Measured properties

Measurements on Tm2Fe17N2.7 (P63/mmc, Th2Ni17 type, 4.2 K) yield a saturation moment per atom of 1.41 μB.
Measurements on UNi2 (spontaneous moment; literature values differ, 4.2 K) yield a saturation moment per atom of 0.023 μB.
By experiment, one obtains for Fe0.48Rh0.52 (ferromagnetic phase, extrapolated to 27 C, 300 K) a saturation moment per atom of 1.67 μB.
By experiment, one obtains for Co0.844P0.156 (amorphous, per Co atom, extrapolated to 0 K, 0 K) a saturation moment per atom of 0.54 μB.
Measurements on CrI3 (approximate) yield a saturation moment per atom of 0.775 μB.
By experiment, one obtains for Cr0.5Co0.5Ge4 (powder, pseudo-tetragonal, beta-NiHg4-related, extrapolated to 0 K) a saturation moment per atom of 0.006 μB.
Measurements on Eu8Ga16Ge30 (I-43m, type-VIII clathrate, low temperature, field of a few T) yield a saturation moment per atom of 1 μB.
Measurements on Pr2Co13Fe4 (293 K) yield a saturation moment per atom of 1.71 μB.
By experiment, one obtains for PtMnSb (F-43m, C1b, approximate value) a saturation moment per atom of 1.3 μB.
By experiment, one obtains for TbCuSi (P6/mmm, AlB2 type) a saturation moment per atom of 2.43 μB.
Measurements on GdFe0.37Al1.63 yield a saturation moment per atom of 2.39 μB.
Measurements on MnCr2O4 (Fd-3m, spinel, 0 K) yield a saturation moment per atom of 0.166 μB.
By experiment, one obtains for EuRu4Sb12 (Im-3, filled skutterudite, printed per Eu) a saturation moment per atom of 0.429 μB.
By experiment, one obtains for Ni44Mn38Ga18 (5 K) a saturation moment per atom of 0.765 μB.
By experiment, one obtains for Co1.5MnSb (L2_1/C1_b) a saturation moment per atom of 1.4 μB.
Measurements on NiFe2O4 (Fd-3m, spinel, 0 K) yield a saturation moment per atom of 0.343 μB.
Measurements on Co2NbSn (at 4.2 or 5 K) yield a saturation moment per atom of 0.13 μB.
Measurements on GdNi2Fe2B (at 7.5 T, 4.2 K) yield a saturation moment per atom of 0.552 μB.
By experiment, one obtains for Ni (Fm-3m, fcc) a saturation moment per atom of 0.604 μB.
Measurements on Ho2Co7B3 (at 7 T, 2 K) yield a saturation moment per atom of 0.85 μB.
By experiment, one obtains for Fe2O3 (γ) a saturation moment per atom of 0.46 μB.
Measurements on Fe0.925Ir0.075 (0 K) yield a saturation moment per atom of 2.27 μB.
By experiment, one obtains for La0.60Ba0.40Fe0.06Mn0.94O3 (perovskite, maximum field 2 T, 10 K) a saturation moment per atom of 0.632 μB.
Measurements on CuFe2O4 (spinel, saturation moment per formula unit) yield a saturation moment per atom of 0.186 μB.